Experiment gives Co0.6Zn0.4Fe2O4 a Curie temperature of 275 °C.

Experiments find that BaFe12O19 (hexagonal) has a Curie temperature of 430 °C.

Experiment gives PbFe12O19 (ceramic, commercial magnet, listed as lead ferrite) a Curie temperature of 460 °C.

Experiment gives Mn3.535Cr0.465N0.88375 (powder, perovskite type) a Curie temperature of 501 °C.

Experiments find that MnFe2O4 (jacobsite, approximate) has a Curie temperature of 300 °C.

Experiments find that Mg0.95Mn0.19Ni0.3Ti0.3Fe1.26O4 (ceramic) has a Curie temperature of 217 °C.

Experiment gives CrO2 (P42/mnm, rutile, approximate) a Curie temperature of 126 °C.

Experiments find that Pt0.852Co0.148 (5 wt% Co alloy) has a Curie temperature of 50 °C.

Experiment gives Fe0.98Ge0.02 (α solid solution, heat treated at 1000 C) a Curie temperature of 747 °C.

Experiment gives Ni50.0Mn29.0Ga21.0 a Curie temperature of 94 °C.

Experiment gives Ni50.6Mn28.0Ga21.5 a Curie temperature of 101 °C.

Experiment gives Mn4N (powder, perovskite type) a Curie temperature of 483 °C.

Experiments find that Sm2Fe17N3 has a Curie temperature of 477 °C.

Experiment gives Mn1.09Ga1.07Ge0.84 (P4/nmm, film, MnAlGe type) a Curie temperature of 240 °C.

Experiment gives Ba2Zn2Fe12O22 (Y-phase hexagonal ferrite) a Curie temperature of 101 °C.

Experiment gives Mn0.30Co0.20Al0.50 (Pm-3m, kappa phase (CsCl type)) a Curie temperature of 110 °C.

Experiment gives FeCr2O4 a Curie temperature of -185 °C.

Experiments find that Fe77Pr15B8 (amorphous, melt-spun) has a Curie temperature of 145 °C.

Experiments find that Eu0.6Y2.4Fe3.8Ga1.2O12 (Ia-3d, garnet, approximate) has a Curie temperature of 130 °C.

Experiment gives CrO2 (P42/mnm, film, rutile, epitaxial single-crystal film on rutile TiO2, approximate) a Curie temperature of 120 °C.

Experiment gives Ni0.9321Si0.0679 (solid solution) a Curie temperature of 117 °C.

Experiments find that Fe0.780Al0.220 has a Curie temperature of 650 °C.

Experiments find that NiMn0.02Fe1.35Al0.65O4 (polycrystal) has a Curie temperature of 310 °C.

Experiment gives MgFe2O4 (spinel, fraction 0.18 of A sites occupied by Mg) a Curie temperature of 355 °C.